Reported measurements

Task: give the experimental result for CuFe2F8(H2O)2 (C2/c, shortest Cu-F, for Cu-F).
Answer: bond length 1.909 Å

Task: give the experimental result for Sm2(SO4)3(H2O)8 (to O(9), one of eight Sm-O, for Sm-O).
Answer: bond length 2.392 Å

Task: give the experimental result for Ca2RuO4 (long in-plane Ru-O(1) bond, for Ru-O).
Answer: bond length 2.0182 Å

Task: give the experimental result for Bi (rhombohedral, for Bi-Bi).
Answer: bond length 3.072 Å

Q: What bond length has been measured for Cs2CuBr4 (for Cu-Br)?
A: 2.39 Å.

Task: give the experimental result for ZnF2 (P42/mnm, rutile, the other two bonds, for Zn-F).
Answer: bond length 2.015 Å

Q: What bond length has been measured for Zr (Im-3m, β, bcc, phase stable above 867 C, for Zr-Zr)?
A: 3.13 Å.

Q: What bond length has been measured for Zr(IO3)4 (P4/n, tetragonal, shorter of two sets, for Zr-O)?
A: 2.197 Å.